Experimental results

Measurements on NaCuO2 (diamagnetic phase) yield a unit cell of a = 6.358 Å, b = 2.75 Å, c = 6.059 Å.
By experiment, one obtains for Ni0.48Zn0.14Fe2.37O4 (Fd-3m, spinel) a unit cell of a = 8.36 Å.